- NaBr (polycrystal, cubic, polycrystal average from single-crystal data, 293 K): bulk modulus (measured) 19 GPa
- Ag (Fm-3m, fcc): bulk modulus (measured) 106 GPa
- BeO (bromellite, adiabatic, 298 K): bulk modulus (measured) 251 GPa
- AlAs (F-43m): bulk modulus (measured) 75.3 GPa
- Al2O3 (R-3c, corundum): bulk modulus (measured) 252.9 GPa
- LiInCr4O8 (powder, cubic ambient-pressure phase, Murnaghan fit up to 10 GPa, B' fixed at 4, 298 K): bulk modulus (measured) 186.7 GPa
- MgO (periclase, adiabatic, 298 K): bulk modulus (measured) 162.7 GPa
- K2PtBr6: bulk modulus (measured) 15.2 GPa